[measured] TiBr2 (P-3m1, 298.15 K): formation enthalpy = -405 kJ/mol
[measured] TiAl: formation enthalpy = -74 kJ/mol
[measured] PbO2 (298 K): formation enthalpy = -270 kJ/mol
[measured] BaCl2 (α, 298.15 K): formation enthalpy = -859 kJ/mol
[measured] MgAl2O4 (Fd-3m, spinel, 298 K): formation enthalpy = -2300 kJ/mol
[measured] KAlSi2O6 (leucite, 298.15 K): formation enthalpy = -3040 kJ/mol
[measured] SiI4 (298 K): formation enthalpy = -199 kJ/mol
[measured] BaCl2: formation enthalpy = -858 kJ/mol
[measured] KCl (298 K): formation enthalpy = -436 kJ/mol
[measured] Be3Al2Si6O18 (beryl, 298 K): formation enthalpy = -9010 kJ/mol
[measured] Hg(CNO)2 (298 K): formation enthalpy = 268 kJ/mol
[measured] WCl4: formation enthalpy = -467 kJ/mol
[measured] VF4 (298 K): formation enthalpy = -1340 kJ/mol
[measured] Mn3O4 (I41/amd, hausmannite, 298 K): formation enthalpy = -1390 kJ/mol
[measured] GaAs (F-43m, zincblende, 298.15 K): formation enthalpy = -74 kJ/mol
[measured] Ca6Fe2(SO4)3(OH)12(H2O)26 (Fe-ettringite, 298 K): formation enthalpy = -16600 kJ/mol